formula & method & heat capacity [J/(mol K)] \\
\hline
Ag2S (298.15 K) & experiment & 75.31 \\
Fe (Im-3m, bcc, high purity iron, 298 K) & experiment & 24.3 \\
Al (mean over 0 to 100 C, 273 to 373 K) & experiment & 24.8 \\
Fe (solid) & experiment & 25.5 \\